Experimental results

By experiment, one obtains for Li (bcc, extrapolated to 0 K, 0 K) an elastic constant C44 of 12 GPa.
By experiment, one obtains for W an elastic constant C44 of 153 GPa.
Measurements on Pr (P63/mmc, α, double close-packed hexagonal, 300 K) yield an elastic constant C44 of 14 GPa.
Measurements on Cu (298 K) yield an elastic constant C44 of 75 GPa.
Measurements on Ag3AsS3 (proustite, 293 K) yield an elastic constant C44 of 9 GPa.
Measurements on Co (P63/mmc, hcp, 523 K) yield an elastic constant C44 of 68 GPa.
Measurements on As (trigonal, 298 K) yield an elastic constant C44 of 22 GPa.
By experiment, one obtains for Cr (Im-3m, bcc, 298 K) an elastic constant C44 of 101 GPa.
By experiment, one obtains for Cu (adiabatic, 0 K) an elastic constant C44 of 82 GPa.
By experiment, one obtains for Ca3Cr2Si3O12 (uvarovite, garnet, 298 K) an elastic constant C44 of 84 GPa.
Measurements on PbTiO3 yield an elastic constant C44 of 69 GPa.
Measurements on Ce (Fm-3m, γ) yield an elastic constant C44 of 19 GPa.
By experiment, one obtains for Mg1.7Fe0.22SiH0.16O4 (Fd-3m, ringwoodite, hydrous, about 1 wt% H2O, 298 K) an elastic constant C44 of 112 GPa.
By experiment, one obtains for FeAl2O4 (Fd-3m, hercynite, spinel, 298 K) an elastic constant C44 of 134 GPa.
Measurements on LiIn (293 K) yield an elastic constant C44 of 26 GPa.
By experiment, one obtains for CsCl (cubic, 298 K) an elastic constant C44 of 8 GPa.
Measurements on RbBr yield an elastic constant C44 of 4.1 GPa.
By experiment, one obtains for PbTe (150 K) an elastic constant C44 of 14 GPa.
Measurements on Ge (adiabatic, 298 K) yield an elastic constant C44 of 68 GPa.
By experiment, one obtains for Al70Pd24Mn6 (icosahedral quasicrystal, 298 K) an elastic constant C44 of 72 GPa.
Measurements on (ZrO2)0.8792(Y2O3)0.1208 (cubic, 673 K) yield an elastic constant C44 of 56 GPa.
Measurements on YNi2B2C (77 K) yield an elastic constant C44 of 64 GPa.
Measurements on FeS2 (cubic) yield an elastic constant C44 of 106 GPa.
Measurements on AlPO4 (berlinite, constant electric field, 298 K) yield an elastic constant C44 of 43 GPa.
Measurements on Pb (adiabatic, 0 K) yield an elastic constant C44 of 19 GPa.
By experiment, one obtains for Pb (cubic, 298 K) an elastic constant C44 of 14 GPa.
By experiment, one obtains for FeS2 (pyrite, 573 K) an elastic constant C44 of 100 GPa.
Measurements on Cu (Fm-3m, fcc) yield an elastic constant C44 of 82 GPa.
By experiment, one obtains for W (Im-3m, bcc, adiabatic, 300 K) an elastic constant C44 of 161 GPa.
By experiment, one obtains for C (Fd-3m, diamond, adiabatic, 298 K) an elastic constant C44 of 578 GPa.
By experiment, one obtains for YB66 (Fm-3c, at 60 MHz, 300 K) an elastic constant C44 of 160 GPa.
Measurements on CsBr (180 K) yield an elastic constant C44 of 8.6 GPa.